Reported measurements

By experiment, one obtains for TaP (tetragonal, theoretical density) a density of 11.15 g/cm³.